Experimental results

NH4TeF5(HCl)0.25(H2O)0.25 (P-421c) | lab-measured | unit cell a = 13.741 Å, c = 6.02 Å
ZrO2 (tetragonal, face-centred cell, value depends on stabiliser content) | lab-measured | unit cell a = 5.07 Å, c = 5.19 Å
Mg2Tm (P63/mmc, MgZn2 type) | lab-measured | unit cell a = 5.987 Å
ZnCo2O4 (Fd-3m, spinel) | lab-measured | unit cell a = 8.047 Å
FeH(SO4)2(H2O)4 (rhomboclase) | lab-measured | unit cell a = 9.742 Å, b = 18.333 Å, c = 5.421 Å
Y3Ni0.50Fe4.00Si0.50O12 (Ia-3d, garnet) | lab-measured | unit cell a = 12.335 Å
YAl3 (P63/mmc, Ni3Sn type) | lab-measured | unit cell a = 6.276 Å, c = 4.582 Å
GdN | lab-measured | unit cell a = 4.98 Å
La0.67Ba0.33Mn0.96Ni0.04O3 (ceramic, orthorhombic perovskite) | lab-measured | unit cell a = 5.515 Å, b = 7.806 Å, c = 5.533 Å
Yb3Ni7B2 (P63/mmc, 298 K) | lab-measured | unit cell a = 5.016 Å, c = 14.211 Å
Cu8S5 (geerite, natural mineral, hexagonal axes) | lab-measured | unit cell a = 3.83 Å, c = 46.84 Å
PbF2 (Fm-3m, β, fluorite) | lab-measured | unit cell a = 5.94 Å
Au0.09Cu0.792Ge0.118 (P63/mmc, powder, hcp ζ, quenched from 400 °C, 303 K) | lab-measured | unit cell a = 2.619 Å, c = 4.282 Å
SmH3 (hexagonal, metal-sublattice pseudo-cell, H/M 2.9-3.0) | lab-measured | unit cell a = 3.782 Å
Nd2Te3 (powder, orthorhombic) | lab-measured | unit cell a = 12.16 Å, b = 11.93 Å, c = 4.37 Å
Cr2VC2 (oC20) | lab-measured | unit cell a = 2.87 Å, b = 9.3 Å, c = 6.99 Å